Reported measurements

Measurements on Sn (273 to 373 K) yield a linear thermal expansion coefficient of 22.4 10⁻⁶/K.

By experiment, one obtains for GeO2 (six-coordinated Ge) a linear thermal expansion coefficient of 3.62 10⁻⁶/K.

By experiment, one obtains for Si3N4 (ceramic, sintered, Y2O3 additive) a linear thermal expansion coefficient of 3.2 10⁻⁶/K.

By experiment, one obtains for Nd2O3 (373 to 1273 K) a linear thermal expansion coefficient of 11.8 10⁻⁶/K.

Measurements on FeF2 (peak of lambda anomaly at Neel temperature, along c, 78.2 K) yield a linear thermal expansion coefficient of 152 10⁻⁶/K.

Measurements on C (Fd-3m, diamond, 293 K) yield a linear thermal expansion coefficient of 0.852 10⁻⁶/K.

By experiment, one obtains for AlP (300 K) a linear thermal expansion coefficient of 4.2 10⁻⁶/K.

Measurements on Li2Si2O5 (mean linear, 293 to 873 K) yield a linear thermal expansion coefficient of 11 10⁻⁶/K.

Measurements on Mo yield a linear thermal expansion coefficient of 4.1 10⁻⁶/K.

Measurements on Pu (Fddd, γ, mean over phase range, on heating) yield a linear thermal expansion coefficient of 32.5 10⁻⁶/K.

By experiment, one obtains for Be17Hf2 (β, provisional smoothed values, 10% uncertainty, 293 K) a linear thermal expansion coefficient of 10.3 10⁻⁶/K.

By experiment, one obtains for ThO2 (273 to 500 K) a linear thermal expansion coefficient of 8.31 10⁻⁶/K.

By experiment, one obtains for Sb2O3 (senarmontite, 313 K) a linear thermal expansion coefficient of 19.63 10⁻⁶/K.

Measurements on FeO (298 K) yield a linear thermal expansion coefficient of 12.3 10⁻⁶/K.

By experiment, one obtains for Cu0.776Mn0.224 (well-annealed alloy, provisional evaluated values, 400 K) a linear thermal expansion coefficient of 20.8 10⁻⁶/K.

By experiment, one obtains for Ge (diamond) a linear thermal expansion coefficient of 5.75 10⁻⁶/K.

Measurements on ThO2 (293 to 1673 K) yield a linear thermal expansion coefficient of 10.4 10⁻⁶/K.

By experiment, one obtains for AlN (hexagonal, in the basal plane, 293 to 1073 K) a linear thermal expansion coefficient of 5.27 10⁻⁶/K.

By experiment, one obtains for Al2O3 (α, along c, 200 to 273 K) a linear thermal expansion coefficient of 4.39 10⁻⁶/K.

By experiment, one obtains for Cr (373 to 1273 K) a linear thermal expansion coefficient of 9.5 10⁻⁶/K.

Measurements on RbNaCaTh(Si8O20) (tetragonal, along a, 298 K) yield a linear thermal expansion coefficient of 0.2 10⁻⁶/K.

By experiment, one obtains for PtSi (298 K) a linear thermal expansion coefficient of 14 10⁻⁶/K.

By experiment, one obtains for HfC (mean coefficient) a linear thermal expansion coefficient of 6.6 10⁻⁶/K.

By experiment, one obtains for Sb (along c, 273 to 323 K) a linear thermal expansion coefficient of 16 10⁻⁶/K.